Measured properties

compound, source, effective paramagnetic moment [μB]
"VI2 (black, for V, 90 K)", experimental, 2.42
"Rb2WBr6 (for W, 298 K)", experimental, 1.43
"MnCl2 (for Mn, 300 K)", experimental, 5.79
"AgF2 (for Ag, 298 K)", experimental, 2